Laboratory data

formula	density (measured) [g/cm³]
WC (hexagonal)	16